Values from experiment

By experiment, one obtains for InP (F-43m, zincblende, heavy holes) a hole mass of 0.55 m_e.

Measurements on GaAs (F-43m, zincblende, along [100], light holes) yield a hole mass of 0.09 m_e.

By experiment, one obtains for C (Fd-3m, diamond, mean mass at valence band top) a hole mass of 0.7 m_e.

By experiment, one obtains for InAs (split-off) a hole mass of 0.14 m_e.

Measurements on GaAs (F-43m, zincblende, density-of-states, heavy holes) yield a hole mass of 0.55 m_e.

Measurements on GaSb (298 K) yield a hole mass of 0.4 m_e.

Measurements on CdS (P63mc, wurtzite, density-of-states) yield a hole mass of 1.34 m_e.

By experiment, one obtains for InP (F-43m, zincblende, density-of-states, 77 K) a hole mass of 0.64 m_e.